Researchers measured Al2(SO4)3(H2O)18 (alunogen, specific gravity of mineral) and found that its density is 1.77 g/cm³.
When Zn(BF4)2(H2O)6 (printed as specific gravity) is measured, the density is 2.12 g/cm³.
Researchers measured SiO2 (tridymite) and found that its density is 2.3 g/cm³.
When NH4FePO4(H2O) (orthorhombic) is measured, the density is 2.57 g/cm³.
When Cu2Cl(OH)3 (atacamite, typical value for natural mineral) is measured, the density is 3.76 g/cm³.
Researchers measured Sr10(GeO4)3(SO4)3F2 (hexagonal, calculated from lattice parameters) and found that its density is 4.262 g/cm³.
When MoO3 (298 K) is measured, the density is 4.69 g/cm³.
When K2PtBr6 (297 K) is measured, the density is 4.66 g/cm³.
Researchers measured Cu(N3)2 and found that its density is 2.6 g/cm³.
When KHCO3 (monoclinic, 298 K) is measured, the density is 2.17 g/cm³.
Researchers measured CdSm2S4 (I-43d, Th3P4 type) and found that its density is 5.63 g/cm³.
Researchers measured Rb3Sb (cubic, X-ray density) and found that its density is 3.64 g/cm³.
When Ti3Li2ZnO8 (ordered spinel) is measured, the density is 3.97 g/cm³.
Researchers measured FeWO4 (ferberite, specific gravity, 298 K) and found that its density is 7.51 g/cm³.
Researchers measured Ag6Hg0.82GeS5.82 (cubic, calculated from X-ray cell) and found that its density is 5.993 g/cm³.
Researchers measured USi and found that its density is 10.598 g/cm³.
When Re (given as relative density) is measured, the density is 21.02 g/cm³.
Researchers measured Mn3Al2Si3O12 (spessartine garnet) and found that its density is 4.19 g/cm³.
When Cu2ZnGeS4 (orthorhombic) is measured, the density is 4.35 g/cm³.
Researchers measured P (red, 298 K) and found that its density is 2.16 g/cm³.
Researchers measured La (γ, higher allotrope, not at 20 C) and found that its density is 5.97 g/cm³.
When Na(UO2)BO3 (Pbcm, orthorhombic) is measured, the density is 5.5 g/cm³.
Researchers measured Na (rounded value, 298 K) and found that its density is 0.97 g/cm³.
When Si3N4 (particulate, typical value) is measured, the density is 3.18 g/cm³.
When MnCO3 (R-3c, rhodochrosite, natural crystal with small Fe, Mg, Ca impurities; specific gravity) is measured, the density is 3.71 g/cm³.
Researchers measured Ba4(BN2)2O (orthorhombic, calculated from X-ray cell) and found that its density is 5.081 g/cm³.
Researchers measured MoF3 and found that its density is 4.64 g/cm³.
Researchers measured Ag2Te (I, cubic, 1098 K) and found that its density is 7.702 g/cm³.
Researchers measured NaNO3 (298 K) and found that its density is 2.25 g/cm³.
Researchers measured Rb2Se (Fm-3m, cubic) and found that its density is 3.16 g/cm³.
When NiAs2 (pararammelsbergite) is measured, the density is 7.12 g/cm³.
When Al2O3 (R-3c, corundum, natural mineral, specific gravity) is measured, the density is 4 g/cm³.